{"formula": "RbI3 (orthorhombic)", "source": "experimental", "standard entropy [J/(mol K)]": 226}
{"formula": "CoSi", "source": "experimental", "standard entropy [J/(mol K)]": 43.1}
{"formula": "BeCl2 (298.15 K)", "source": "experimental", "standard entropy [J/(mol K)]": 82.68}
{"formula": "CaSO3(H2O)2 (298 K)", "source": "experimental", "standard entropy [J/(mol K)]": 183.99}
{"formula": "LiClO4(H2O) (298 K)", "source": "experimental", "standard entropy [J/(mol K)]": 155.2}
{"formula": "K2S4O6 (monoclinic)", "source": "experimental", "standard entropy [J/(mol K)]": 310}
{"formula": "VCl2 (hexagonal, 298 K)", "source": "experimental", "standard entropy [J/(mol K)]": 97.1}
{"formula": "Fe2O3 (298 K)", "source": "experimental", "standard entropy [J/(mol K)]": 87.9}